CrSb2 (marcasite) by measurement -> unit cell a = 3.278 Å, b = 6.031 Å, c = 6.875 Å
Ba(ClO3)2(H2O) by measurement -> unit cell a = 9.35 Å, b = 7.8 Å, c = 8.86 Å
MgCe6Si2S14 (hexagonal) by measurement -> unit cell c = 5.707 Å
RbTaGeS5 (triclinic) by measurement -> unit cell a = 6.996 Å, b = 7.033 Å, c = 8.985 Å
SrZn(HPO3)2(H2O)2 by measurement -> unit cell a = 7.728 Å, b = 7.967 Å, c = 7.448 Å
Ni3Sn4 (Ni3Sn4 type) by measurement -> unit cell a = 12.239 Å, b = 4.071 Å, c = 5.221 Å
H2S by measurement -> unit cell a = 5.801 Å
HgMn (Pm-3m, CsCl type) by measurement -> unit cell a = 3.315 Å
Bi2S3 (orthorhombic) by measurement -> unit cell a = 11.14 Å, b = 11.3 Å, c = 3.98 Å
AlLi (δ) by measurement -> unit cell a = 6.38 Å
TmZn by measurement -> unit cell a = 3.51 Å
K2SO4 (arcanite (β)) by measurement -> unit cell a = 7.476 Å, b = 10.071 Å, c = 5.763 Å
Cs2SnI2Cl2 (I4/mmm, 293 K) by measurement -> unit cell a = 5.59 Å, b = 5.59 Å, c = 18.898 Å
DyCo3B2 (P6/mmm, 298 K) by measurement -> unit cell c = 3.015 Å
Al4.8Si1.2O9.6 (mullite, approximate, average structure) by measurement -> unit cell a = 7.6 Å, b = 7.7 Å, c = 2.9 Å
Mn3Sn2 (P63/mmc, B8, subcell; superstructure at low temperature) by measurement -> unit cell a = 4.37 Å, c = 5.48 Å
Al6Si2O13 (ceramic, mullite, sintered pure mullite) by measurement -> unit cell a = 7.569 Å, b = 7.697 Å, c = 2.881 Å
Rb2ZnCl4 (phase I, paraelectric orthorhombic, above 303 K) by measurement -> unit cell a = 9.265 Å, b = 7.285 Å, c = 12.73 Å
La0.6Sr0.4Co0.4Fe0.6O3 (powder, orthorhombic perovskite) by measurement -> unit cell a = 5.442 Å, b = 5.474 Å, c = 7.709 Å
SiO2 (α-tridymite, monoclinic) by measurement -> unit cell a = 18.52 Å, b = 4.98 Å, c = 23.79 Å
Cd0.06Mn0.94S (Fm-3m, NaCl type, phase-boundary composition at 600 C) by measurement -> unit cell a = 5.236 Å
PbSr2CuO5 (film, tetragonal, O5-delta) by measurement -> unit cell a = 3.81 Å, c = 8.81 Å
Mn3(BO3)2 (jimboite) by measurement -> unit cell a = 5.658 Å, b = 8.74 Å, c = 4.646 Å
Re0.6Ta0.4 (P42/mnm, sigma) by measurement -> unit cell a = 9.77 Å, c = 5.09 Å
NaAlSi3O8 (albite, triclinic, C-centred cell, Na-exchanged Amelia albite, gamma 87.69 deg) by measurement -> unit cell a = 8.136 Å, b = 12.784 Å, c = 7.157 Å
GaSe (hexagonal) by measurement -> unit cell a = 3.752 Å
(S8)3SbI3 (R3m) by measurement -> unit cell a = 24.817 Å, c = 4.428 Å
Tb0.5Y0.5Co3B2 (P6/mmm, 300 K) by measurement -> unit cell a = 5.041 Å, c = 3.023 Å
Ba(Fe0.5W0.5)O3 (Fm-3m, (NH4)3FeF6 type) by measurement -> unit cell a = 8.133 Å
PbSe (Fm-3m, cubic) by measurement -> unit cell a = 6.125 Å
Fe2SiO4 (fayalite, Pmcn setting) by measurement -> unit cell b = 4.8 Å
Co3C by measurement -> unit cell a = 4.444 Å, b = 4.993 Å, c = 6.707 Å